Measured properties

By experiment, one obtains for MgSb2O4 (P42/mbc) a unit cell of a = 8.48 Å, c = 5.94 Å.
By experiment, one obtains for XeF4 (monoclinic) a unit cell of b = 5.9 Å.
Measurements on Al70Ni15Co15 (decagonal quasicrystal, period along the tenfold axis) yield a unit cell of c = 4.08 Å.
By experiment, one obtains for Mo0.6Ru0.4 (P42/mnm, D8b) a unit cell of a = 9.55 Å, c = 4.95 Å.
By experiment, one obtains for K2PtBr6 (Fm-3m, powder, K2PtCl6 type, cubic) a unit cell of a = 10.27 Å.
By experiment, one obtains for K2MgCa2(SO4)4(H2O)2 (polyhalite) a unit cell of a = 11.68 Å, b = 16.33 Å, c = 7.6 Å.
Measurements on BaAl2Si2O8 (celsian) yield a unit cell of a = 8.62 Å, b = 13.08 Å, c = 14.41 Å.
Measurements on TiB2 (P6/mmm, C32) yield a unit cell of a = 3.02 Å.